Reported measurements

By experiment, one obtains for Al2O3 (ceramic, representative value for bearing-grade ceramic) a Young's modulus of 340 GPa.
Measurements on C (Fd-3m, diamond, at 273 or 293 K) yield a Young's modulus of 1040 GPa.
By experiment, one obtains for Si3N4 (ceramic, sintered, porosity below 2%) a Young's modulus of 310 GPa.
By experiment, one obtains for Al2O3 (ceramic) a Young's modulus of 389 GPa.
By experiment, one obtains for Al (140 K) a Young's modulus of 76 GPa.
Measurements on W (along [100], 298 K) yield a Young's modulus of 410 GPa.
By experiment, one obtains for W (from cubic elastic compliance, 1/s11, along [100]) a Young's modulus of 408 GPa.
Measurements on Si (film 140 nm thick, along [110]) yield a Young's modulus of 158 GPa.
By experiment, one obtains for U (polycrystal, annealed, 298 K) a Young's modulus of 207 GPa.
Measurements on Ag (annealed) yield a Young's modulus of 75 GPa.
By experiment, one obtains for Al2O3 (ceramic, commercial sintered alumina, 99.7 wt% Al2O3, density 3.88) a Young's modulus of 336 GPa.
By experiment, one obtains for ThO2 (ceramic, typical value) a Young's modulus of 241 GPa.
By experiment, one obtains for Cu50Zr50 (amorphous) a Young's modulus of 80 GPa.
Measurements on La (hcp) yield a Young's modulus of 38 GPa.
Measurements on Rh yield a Young's modulus of 345 GPa.
By experiment, one obtains for SrF2 a Young's modulus of 90 GPa.